Reported measurements

- Rh (film, at 250 nm, vacuum-sublimed surface): reflectance (measured) 60 %
- Al (film, at 850 nm, approximate, reflectance minimum): reflectance (measured) 86 %
- Cu2Sb (P4/nmm, at 700 nm, cuprostibite, R1 of anisotropic polished section, natural mineral): reflectance (measured) 65 %
- CuCo2S4 (carrollite, white light, natural mineral, mean value): reflectance (measured) 44 %
- MoS2 (P63/mmc, at 850 nm, 2H, in the basal plane, 298 K): reflectance (measured) 38.2 %
- Cr2O3 (at 589 nm, eskolaite): reflectance (measured) 18 %
- Cu3Se2 (at 470 nm, umangite, R'e, apparent extraordinary ray, may be oblique to c, along c): reflectance (measured) 18.6 %
- FeAs2 (Pnnm, at 400 nm, loellingite, R1, polarised, natural mineral): reflectance (measured) 49.2 %
- Ag2ZnSnS4 (at 580 nm, pirquitasite, R1, natural Fe-bearing grain): reflectance (measured) 24.2 %
- Cu2FeSn3S8 (I41/a, at 580 nm, rhodostannite, R1, polished section of natural mineral): reflectance (measured) 28.9 %
- Fe0.898S (at 650 nm, hexagonal pyrrhotite, 47.3 at. % metals, along c): reflectance (measured) 42.5 %
- Ag5Te3 (P6/mmm, at 400 nm, stützite, R2, polished section): reflectance (measured) 43.8 %
- Au2Bi (Fd-3m, at 700 nm, maldonite): reflectance (measured) 58.6 %
- CuFeS2 (chalcopyrite, visible light): reflectance (measured) 46 %
- Pd3Pb2 (at 580 nm, plumbopalladinite, R2, natural mineral): reflectance (measured) 57.1 %
- CuFe2S3 (Fm-3m, at 700 nm, isocubanite): reflectance (measured) 41.3 %
- Ag (at 400 nm, polished metal): reflectance (measured) 84 %
- Ag (at 430 nm): reflectance (measured) 96 %
- MoS2 (at 625 nm, molybdenite, in air, unpolarised, mean over grains of varied orientation in polished ore): reflectance (measured) 28 %
- W (at 2000 nm, polished, near-normal incidence (10 deg), in vacuum, 293 K): reflectance (measured) 90 %
- PbS (Fm-3m, at 546 nm, galena, natural mineral, polished section): reflectance (measured) 43.8 %
- CoAsS (Pca21, at 540 nm, cobaltite): reflectance (measured) 50.3 %
- Ag (at 700 nm, polished surface, 293 K): reflectance (measured) 96 %
- Li (at 486.2 nm): reflectance (measured) 85.4 %